Values from experiment

Experiment gives Tl2Te (298 K) a formation enthalpy of -80 kJ/mol.

Experiment gives PbO (litharge (red), 298.15 K) a formation enthalpy of -219 kJ/mol.

Experiment gives CrN (Fm-3m, NaCl type) a formation enthalpy of -125 kJ/mol.

Experiment gives VS (P63/mmc, B8, 298 K) a formation enthalpy of -188 kJ/mol.

Experiments find that Li2O2 (hexagonal) has a formation enthalpy of -636 kJ/mol.

Experiments find that NaNH2 has a formation enthalpy of -134 kJ/mol.

Experiments find that MnCl2(H2O)2 (monoclinic) has a formation enthalpy of -1090 kJ/mol.

Experiments find that CaSO4(H2O)2 (selenite (gypsum), 298 K) has a formation enthalpy of -2020 kJ/mol.